compound & method & refractive index \\
\hline
ZnRb2(SO4)2(H2O)6 (at 589 nm, least principal value, 298 K) & experiment & 1.4833 \\
KFe3(SO4)2(OH)6 (R3m, at 589 nm, jarosite, along c) & experiment & 1.715 \\
NaCl (at 4300 nm) & experiment & 1.5214 \\
LiYF4 (at 1319 nm, along c) & experiment & 1.4685 \\
Y3Al5O12 (Ia-3d, at 632.8 nm, garnet, Ti-doped) & experiment & 1.84 \\
NH4MgPO4(H2O)6 (at 589 nm, middle principal value) & experiment & 1.496 \\
CaY4(SiO4)3O (P63/m, Nd-doped, in the basal plane, 300 K) & experiment & 1.831 \\
MgF2 (at 10000 nm, tetragonal, in the basal plane) & experiment & 1.21 \\
Ca2SiO4 (Pnma, at 589 nm, γ (olivine type), middle principal value) & experiment & 1.646 \\
CsEr(SO4)2(H2O)4 (P21/c, at 435 nm, middle principal value) & experiment & 1.552 \\
Al2SiO4F2 (at 589 nm, topaz, least principal value) & experiment & 1.609 \\
SiC (at 1550 nm, approximate) & experiment & 2.6 \\
Nd0.2Y0.8Al3(BO3)4 (at 1320 nm, trigonal, in the basal plane) & experiment & 1.762 \\
NH4NiPO4(H2O)6 (at 589 nm, greatest principal value) & experiment & 1.534 \\
Na4P2O7(H2O)10 (at 589 nm, monoclinic) & experiment & 1.4525 \\
Si3N4 (amorphous, film, at 1550 nm, telecom C-band, waveguide material) & experiment & 2 \\
UO2(OH)Cl(H2O) (at 589 nm, middle principal value) & experiment & 1.641 \\
KTa0.65Nb0.35O3 (in the basal plane) & experiment & 2.29 \\
BiOCl (visible light, approximate average value) & experiment & 2.15 \\
Ca5(AsO4)3F (P63/m, at 589 nm, svabite, natural mineral, Harstig, minor P and OH, along c) & experiment & 1.698 \\
RbBr (at 351 nm) & experiment & 1.6 \\
Cu2B2Cl2O4(H2O)4 (P4/nmm, at 589 nm, bandylite, in the basal plane) & experiment & 1.691 \\
PbS2O6(H2O)4 (at 589 nm) & experiment & 1.635 \\
Si (Fd-3m, at 1400 nm, diamond) & experiment & 3.49 \\
Pb2OSO4 (at 589 nm, least principal value) & experiment & 1.928 \\
K3FeF6 (at 589 nm) & experiment & 1.416 \\
InSb (at 1000 nm) & experiment & 4.27 \\
NaAlSi2O6 (at 589 nm, jadeite, greatest principal value) & experiment & 1.665 \\
Pb2SO5 (C2/m, at 589 nm, lanarkite, least principal value) & experiment & 1.928 \\
Y2O3 (film, at 550 nm, dip-coated film) & experiment & 1.82 \\
As2S3 (at 620 nm, monoclinic, greatest principal value) & experiment & 3.2 \\
(NH4)3IrCl6(H2O) (at 589 nm, orthorhombic, least principal value) & experiment & 1.706 \\